{"formula": "Ag (293 K)", "source": "experimental", "resistivity [μΩ cm]": 1.63}
{"formula": "Re (298 K)", "source": "experimental", "resistivity [μΩ cm]": 19}